composition & method & hole mobility [m²/(V s)] \\
\hline
Ge (77 K) & experiment & 4.2 \\
InSb & experiment & 0.13 \\
Ge (intrinsic, drift, 300 K) & experiment & 0.2 \\
GaSb (lightly doped, 298 K) & experiment & 0.1 \\
Sn (gray tin, diamond cubic, 298 K) & experiment & 0.1 \\
Ge (pure, lattice-limited, 300 K) & experiment & 0.18 \\